[measured] K4Fe(CN)6(H2O)3 (monoclinic, along [10-1], 233 K): spontaneous polarisation = 1.4 μC/cm²
[measured] Pb(Mg0.33Nb0.67)O3 (perovskite, 143 K): spontaneous polarisation = 14 μC/cm²
[measured] TmMnO3 (perovskite, approximate, E-type antiferromagnetic phase): spontaneous polarisation = 0.15 μC/cm²
[measured] Sm2(MoO4)3 (323 K): spontaneous polarisation = 0.24 μC/cm²
[measured] LiH3(SeO3)2 (Pc, 293 K): spontaneous polarisation = 15 μC/cm²
[measured] LiNbO3 (R3c, congruent composition, Li/Nb = 0.944): spontaneous polarisation = 71 μC/cm²
[measured] Nd2Ti2O7: spontaneous polarisation = 9 μC/cm²
[measured] NH4Fe(SO4)2(H2O)12 (86 K): spontaneous polarisation = 0.4 μC/cm²
[measured] Pb(Mn0.3333Nb0.6667)0.06(Zr0.45Ti0.55)0.94O3 (film, tetragonal perovskite, saturation polarisation from hysteresis loop at 1 kHz, along c): spontaneous polarisation = 60 μC/cm²
[measured] NH4Fe(SO4)2(H2O)12 (about 2 K below Curie point, 86 K): spontaneous polarisation = 0.4 μC/cm²
[measured] PbZr0.95Ti0.05O3 (298 K): spontaneous polarisation = 34 μC/cm²